According to lab measurements, NiO (film, 1s, lattice oxygen, for O) has a core-level binding energy of 529.4 eV.
In the laboratory, LaF3 (3d3/2 main line, relative to vacuum, for La) shows a core-level binding energy of 863.9 eV.